{"formula": "MnB (293 K)", "source": "measured", "resistivity [μΩ cm]": 57}
{"formula": "Cs (solid at melting point, 302 K)", "source": "measured", "resistivity [μΩ cm]": 20.4}
{"formula": "Co (293 K)", "source": "measured", "resistivity [μΩ cm]": 5.86}
{"formula": "W0.951Re0.049", "source": "measured", "resistivity [μΩ cm]": 11.63}
{"formula": "Cu0.508Au0.492 (25 wt% Cu, 300 K)", "source": "measured", "resistivity [μΩ cm]": 14.14}
{"formula": "Cu (standard annealed copper, 293 K)", "source": "measured", "resistivity [μΩ cm]": 1.724}
{"formula": "Th (fcc)", "source": "measured", "resistivity [μΩ cm]": 13}
{"formula": "Cu (Fm-3m, fcc, 293 K)", "source": "measured", "resistivity [μΩ cm]": 1.67}
{"formula": "Ce (ideal, residual resistivity subtracted, 273 K)", "source": "measured", "resistivity [μΩ cm]": 76.7}
{"formula": "Ti5O9 (electrical conductivity, 298 K)", "source": "measured", "resistivity [μΩ cm]": 1580}
{"formula": "Cu (very pure, annealed, 293 K)", "source": "measured", "resistivity [μΩ cm]": 1.692}
{"formula": "Pt (purity above 99.99%, 293 K)", "source": "measured", "resistivity [μΩ cm]": 10.58}